Reported measurements

formula, source, density [g/cm³]
"ZrSiO4 (I41/amd, zircon, specific gravity of mineral)", measured, 4.7
"Al4Ta3O13(OH) (P6/m, simpsonite, calculated from X-ray cell)", measured, 6.826
TiC (listed as TiC1-x), measured, 4.93
"SrTi(PO4)2 (C2/c, X-ray density, 298 K)", measured, 3.492
"BaSO4 (barite, specific gravity)", measured, 4.5
"Cs (Im-3m, bcc, 273 K)", measured, 1.903
(NH4)2S2O3 (293 K), measured, 1.679
"SiO2 (amorphous, film, CVD from SiH4 + O2 at 450 C, contains hydrogen)", measured, 2.1
Ba3NaSi2B6O13(OH)7 (garrelsite), measured, 3.68
NaAl3(PO4)2(OH)4 (brazilianite), measured, 2.95
(NH4)2SO4 (303 K), measured, 1.7716
"C (graphite, pyrolytic graphite)", measured, 2.25
"Er3Al5O12 (Ia-3d, garnet)", measured, 6.36
Mg (near STP), measured, 1.738
EuMn2O5 (Pbam), measured, 6.32
Pm (298 K), measured, 7.2
"Fe3(PO4)2(OH)3(H2O)5 (ferristrunzite, measured specific gravity)", measured, 2.5
CsInSiSnSe6 (calculated from X-ray cell), measured, 4.758
ZrB2, measured, 6.08
"SiC (ceramic, sintered, 1673 K)", measured, 3.09
"Ni0.8Cu0.2Fe2O4 (Fd-3m, powder, cubic spinel)", measured, 5.39
"MgAl2O4 (Fd-3m, spinel, calculated from cell)", measured, 3.578
"U (α, 293 K)", measured, 18.95
"Co2SiO4 (olivine, 298 K)", measured, 4.702